Measurements on VC (298 to 898 K) yield a thermal conductivity of 0.25 W/(cm K).
By experiment, one obtains for Cr (273 K) a thermal conductivity of 0.95 W/(cm K).
By experiment, one obtains for TaC a thermal conductivity of 0.22 W/(cm K).